Reported measurements

Experiment gives (ZrO2)0.98(Y2O3)0.02 (P42/nmc, tetragonal, fluorite-type non-primitive cell, 298 K) a unit cell of c = 5.18 Å.
Experiment gives NiYb2Be2Si2O10 (gadolinite type) a unit cell of a = 4.664 Å, b = 7.385 Å, c = 9.866 Å.
Experiments find that Sn2Co3SSe (rhombohedral) has a unit cell of a = 5.4 Å, c = 13.494 Å.
Experiment gives Na (298 K) a unit cell of a = 4.3 Å.
Experiments find that NbN (P63/mmc, hexagonal) has a unit cell of a = 2.968 Å, c = 5.548 Å.
Experiments find that RhVO4 (P42/mnm, rutile) has a unit cell of c = 2.923 Å.
Experiment gives Y3C0.9 (Pm-3m, Fe4N type) a unit cell of a = 5.068 Å.
Experiment gives MgAlSiN3 (orthorhombic) a unit cell of a = 9.407 Å, b = 5.426 Å, c = 4.89 Å.
Experiment gives MnNi3 (Pm-3m, L1_2) a unit cell of a = 3.593 Å.
Experiments find that NaBH4 (Fm-3m, 200 K) has a unit cell of a = 6.131 Å.
Experiments find that USi (ζ, orthorhombic) has a unit cell of a = 5.66 Å, b = 7.66 Å, c = 3.91 Å.
Experiment gives NaAlSi3O8 (analbite (triclinic, disordered)) a unit cell of a = 8.23 Å.